By experiment, one obtains for Al2SiO5 (at 589 nm, andalusite, mean refractive index of birefringent crystal) a refractive index of 1.63.
By experiment, one obtains for CdS (at 600 nm, hexagonal (6mm), in the basal plane) a refractive index of 2.493.